formula & method & standard entropy [J/(mol K)] \\
\hline
HgS (black, cubic) & experiment & 88 \\
MnCO3 (rhodochrosite, natural sample, 99.4% Mn on cation site, 298.15 K) & experiment & 98 \\